Reported measurements

composition, source, static permittivity
"KTaO3 (ceramic, low-temperature maximum, hot-pressed, at least 95% dense, double calcined)", lab-measured, 4080
"LiGaO2 (orthorhombic, clamped, along z)", lab-measured, 8.3
"BaTiO3 (ceramic, perovskite, poled ceramic, sample I, along poling axis, constant stress, along c, 298 K)", lab-measured, 1900
"BeO (ceramic, at 1 MHz, 293 K)", lab-measured, 6.4
"SiO2 (amorphous, at 1 MHz, high-hydroxyl low-alkali silica, 298 K)", lab-measured, 3.95
"Sr(Li0.30775Nb0.46125W0.231)O3 (ceramic, microwave frequency)", lab-measured, 30
"Sr2Nb2O7 (ceramic, at 1 kHz, hot pressed, grain-oriented, parallel to forging direction, 293 K)", lab-measured, 58.6
"(Ca0.4Sm0.4TiO3)0.3(Li0.5Nd0.5TiO3)0.7 (ceramic, perovskite, at microwave frequency)", lab-measured, 106
"Al2O3 (R-3c, corundum, along c, 770 K)", lab-measured, 12.54
"CaNdAlO4 (tetragonal, microwave frequencies)", lab-measured, 20
"NH4H2PO4 (along c, 155 K)", lab-measured, 20
KF (low temperature), lab-measured, 5.11